{"formula": "Se (hexagonal, 293 K)", "source": "measured", "thermal conductivity [W/(m K)]": 3.01}
{"formula": "Sr0.52Ba0.48Nb2O6 (along a, 130 K)", "source": "measured", "thermal conductivity [W/(m K)]": 1.15}
{"formula": "B (600 K)", "source": "measured", "thermal conductivity [W/(m K)]": 10.6}
{"formula": "GaN (semi-insulating ammonothermal, approximate value, impurities about 2e18 cm-3, 298 K)", "source": "measured", "thermal conductivity [W/(m K)]": 230}
{"formula": "CrN (approximate value, 294 K)", "source": "measured", "thermal conductivity [W/(m K)]": 12}
{"formula": "H2O (ice, 253 to 273 K)", "source": "measured", "thermal conductivity [W/(m K)]": 2.33}
{"formula": "TiO0.83 (373 K)", "source": "measured", "thermal conductivity [W/(m K)]": 2.9}
{"formula": "Zn (typical value, moderate temperatures)", "source": "measured", "thermal conductivity [W/(m K)]": 116}
{"formula": "Y4Al2O9 (monoclinic, 1273 K)", "source": "measured", "thermal conductivity [W/(m K)]": 1.56}
{"formula": "Ag0.949Pd0.051", "source": "measured", "thermal conductivity [W/(m K)]": 220}
{"formula": "BeO (ceramic, refractory beryllia, 273.2 K)", "source": "measured", "thermal conductivity [W/(m K)]": 300}
{"formula": "LaF3 (hexagonal, 250 K)", "source": "measured", "thermal conductivity [W/(m K)]": 5.4}